## Ag (99.9% pure, 173 K)
Measured results
thermal conductivity: 422 W/(m K)

## Cu (99.99% pure bonding wire)
Measured results
thermal conductivity: 395 W/(m K)

## Zr (973 K)
Measured results
thermal conductivity: 21 W/(m K)

## Ni (99.9% pure, 1473 K)
Measured results
thermal conductivity: 69.2 W/(m K)

## Nb (1000 K)
Measured results
thermal conductivity: 64 W/(m K)

## Cd (293 K)
Measured results
thermal conductivity: 92.11 W/(m K)

## KY(WO4)2 (undoped, along b)
Measured results
thermal conductivity: 2.7 W/(m K)

## Pt0.899Ir0.101 (approximate, composition from weight percent, 273 K)
Measured results
thermal conductivity: 31 W/(m K)

## Np (298 K)
Measured results
thermal conductivity: 6.3 W/(m K)

## Lu3Al5O12 (151 K)
Measured results
thermal conductivity: 16.5 W/(m K)

## BN (polycrystal, pyrolytic, 4.4% porosity, in the basal plane, 100 K)
Measured results
thermal conductivity: 500 W/(m K)

## AlN (ceramic, commercial substrate, 180 grade)
Measured results
thermal conductivity: 180 W/(m K)